When Si3N4 (amorphous, film, CVD, 293 to 673 K) is measured, the linear thermal expansion coefficient is 1.6 10⁻⁶/K. When BN (h-BN, along c, 573 K) is measured, the linear thermal expansion coefficient is 40.5 10⁻⁶/K. Researchers measured W (273 to 373 K) and found that its linear thermal expansion coefficient is 4.32 10⁻⁶/K. When Mn (γ, 100 K) is measured, the linear thermal expansion coefficient is 8.1 10⁻⁶/K. When Pb (Fm-3m, fcc, 83 to 292 K) is measured, the linear thermal expansion coefficient is 26.5 10⁻⁶/K. When RbI (Fm-3m, rocksalt, 293 K) is measured, the linear thermal expansion coefficient is 39 10⁻⁶/K. Researchers measured FeS2 (Pa-3, pyrite, 141.25 to 168.85 K) and found that its linear thermal expansion coefficient is 5.16 10⁻⁶/K. When Fe (bcc, 273 to 873 K) is measured, the linear thermal expansion coefficient is 14.6 10⁻⁶/K. Researchers measured Rh (298 to 1773 K) and found that its linear thermal expansion coefficient is 12.15 10⁻⁶/K. When Mo (fibre, 373 K) is measured, the linear thermal expansion coefficient is 5 10⁻⁶/K. Researchers measured Si (substrate, simulation input) and found that its linear thermal expansion coefficient is 2.6 10⁻⁶/K. When Y3Al5O12 (Ia-3d, garnet, Nd-doped, along [110], 283 to 523 K) is measured, the linear thermal expansion coefficient is 7.7 10⁻⁶/K. When Be (α, hexagonal) is measured, the linear thermal expansion coefficient is 11.6 10⁻⁶/K. Researchers measured MgO (cubic) and found that its linear thermal expansion coefficient is 10.4 10⁻⁶/K. Researchers measured LiAlO2 (298 to 1273 K) and found that its linear thermal expansion coefficient is 12.42 10⁻⁶/K. When Al2TiO5 (298 K) is measured, the linear thermal expansion coefficient is 1.4 10⁻⁶/K. When Si3N4 (β, mean coefficient) is measured, the linear thermal expansion coefficient is 3 10⁻⁶/K. When Al (293 to 573 K) is measured, the linear thermal expansion coefficient is 25.42 10⁻⁶/K. When Al2O3 (ceramic, 99+% alumina, sintered, 298 to 472 K) is measured, the linear thermal expansion coefficient is 6.66 10⁻⁶/K. Researchers measured SrTiO3 (approximate value) and found that its linear thermal expansion coefficient is 9 10⁻⁶/K. When La0.84Sr0.16MnO3 (ceramic, rhombohedral, porous sintered body, 1173 K) is measured, the linear thermal expansion coefficient is 12.63 10⁻⁶/K. When ZnS (473 K) is measured, the linear thermal expansion coefficient is 7.7 10⁻⁶/K. When Se (P3121, trigonal (metallic form), 273 to 293 K) is measured, the linear thermal expansion coefficient is 49.27 10⁻⁶/K. Researchers measured Zn (hexagonal, in the basal plane, 150 K) and found that its linear thermal expansion coefficient is 8 10⁻⁶/K.